In the laboratory, HoOs2 (P63/mmc, MgZn2 type (C14)) shows a unit cell of a = 5.295 Å, c = 8.772 Å.

According to lab measurements, Al2SiO4F2 (topaz) has a unit cell of a = 4.65 Å, b = 8.8 Å, c = 8.394 Å.

According to lab measurements, Cs2LiLuCl6 (P63/mmc, 6L) has a unit cell of a = 7.386 Å, c = 18.21 Å.

In the laboratory, Rb0.82Cs5.18Ga2As4 (orthorhombic) shows a unit cell of a = 15.05 Å, b = 26.38 Å, c = 9.748 Å.